Laboratory data

Mo (1973 K) | experimental | thermal conductivity 0.88 W/(cm K)